Measured properties

Measurements on GaAs ((110) face, 3d, relative to valence band maximum, corrected for surface shift to bulk, for As) yield a core-level binding energy of 40.74 eV. Measurements on Ba0.9Mg0.1MnO3 (powder, 2H hexagonal perovskite, Mn 2p3/2, surface Mn(III) component; minor secondary phases present, for Mn) yield a core-level binding energy of 641.4 eV. Measurements on SiO2 (amorphous, film, O 1s, thermal oxide under thin Ca layer, unheated, for O) yield a core-level binding energy of 532.94 eV. Measurements on La0.8Sr0.2MnO3 (powder, rhombohedral perovskite, O 1s, lattice O2- peak, C 1s at 284.8 eV, for O) yield a core-level binding energy of 529.19 eV. By experiment, one obtains for Tb (4s, exchange-split, for Tb) a core-level binding energy of 396 eV. By experiment, one obtains for Fe2O3 (film, α, 2p1/2, nanorod film lightly doped with Sn and Zr, for Fe) a core-level binding energy of 724.9 eV. By experiment, one obtains for MoS2 (Mo 3d5/2, for Mo) a core-level binding energy of 228.9 eV. Measurements on FeS2 (Fe 2p3/2, C 1s = 285 eV reference, for Fe) yield a core-level binding energy of 707.6 eV. Measurements on V2O5 (3s, for V) yield a core-level binding energy of 70 eV. Measurements on Au (4f7/2, for Au) yield a core-level binding energy of 83.96 eV. Measurements on Th (4p3/2, for Th) yield a core-level binding energy of 966.4 eV. By experiment, one obtains for MoS2 (powder, 2p3/2, for S) a core-level binding energy of 161.64 eV.